TiNi2Sn is a metal ($E_g$ = 0 eV). LiSn is metallic, so its band gap is 0 eV.